Reported measurements

| compound | unit cell, measured |
|---|---|
| NiCs4(P3O9)2(H2O)6 | a = 19.99 Å, b = 6.5 Å, c = 18.45 Å |
| Al3Ta (I4/mmm, D022) | a = 3.84 Å, c = 8.55 Å |
| Fe2B (tetragonal) | a = 5.08 Å, c = 4.25 Å |
| Pr2(WO4)3 | a = 7.78 Å, b = 11.65 Å, c = 11.57 Å |